Experimental results

## K (Im-3m, bcc, standard enthalpy of atomization at 298 K, 298 K)
Experimental results
cohesive energy: 89 kJ/mol